formula, source, shear modulus [GPa]
"H2O (ice, 269 K)", measured, 3.7
"Ba (Im-3m, bcc)", measured, 6.33
"MgSiO3 (perovskite, isotropic aggregate from adiabatic single-crystal moduli, 298 K)", measured, 184.2
"Th (Fm-3m, fcc)", measured, 30.6
Ti45Zr20Be35 (amorphous), measured, 35.7
"Al (maximum over directions, along [100])", measured, 28.44
"SrO (Fm-3m, rocksalt)", measured, 59
HfC (average shear modulus), measured, 186
In, measured, 3.6
"Fe (Im-3m, bcc)", measured, 81.6
"Fe (bcc, minimum over crystal directions)", measured, 59.9
"Ta (Im-3m, bcc)", measured, 70